Ba(Mg0.3333Ta0.6667)O3 (1423 K) | measured | linear thermal expansion coefficient 11 10⁻⁶/K
SiC (ceramic, pressureless sintered with aids, density 3.08-3.15 g/cm3, 298 to 1473 K) | measured | linear thermal expansion coefficient 4.6 10⁻⁶/K
Nb (Im-3m, A2 (bcc), 273 to 373 K) | measured | linear thermal expansion coefficient 7.3 10⁻⁶/K
Sn (β (white tin), 273 to 373 K) | measured | linear thermal expansion coefficient 23 10⁻⁶/K
Cu (mean over range, 273 to 373 K) | measured | linear thermal expansion coefficient 16 10⁻⁶/K
Th0.96Ce0.04O2 (Fm-3m, powder, fluorite, 298 to 1123 K) | measured | linear thermal expansion coefficient 9.8 10⁻⁶/K
Al2O3 (ceramic, 99.5% Al2O3 ceramic, 295 to 472 K) | measured | linear thermal expansion coefficient 6.8 10⁻⁶/K
CoF2 (in the basal plane, 300 K) | measured | linear thermal expansion coefficient 11 10⁻⁶/K
La0.98Sr0.02NbO4 (C2/c, monoclinic fergusonite-type, average below the monoclinic-tetragonal transition; slightly oxygen-deficient (O4-delta)) | measured | linear thermal expansion coefficient 20 10⁻⁶/K
SiC (CVD, at 273 or 293 K) | measured | linear thermal expansion coefficient 2 10⁻⁶/K
Bi0.95La0.05NiO3 (ceramic, linear, across charge-transfer transition with two coexisting phases, 320 to 380 K) | measured | linear thermal expansion coefficient -82 10⁻⁶/K
Zr (in the basal plane, 298 K) | measured | linear thermal expansion coefficient 5.6 10⁻⁶/K
Mo (Im-3m, bcc, 298 to 773 K) | measured | linear thermal expansion coefficient 5.9 10⁻⁶/K
Na (bcc) | measured | linear thermal expansion coefficient 69 10⁻⁶/K
Se (along a) | measured | linear thermal expansion coefficient 69 10⁻⁶/K
PbS (Fm-3m, NaCl type, nominal 20-1000 C mean, from bond distances, 293 to 1273 K) | measured | linear thermal expansion coefficient 22 10⁻⁶/K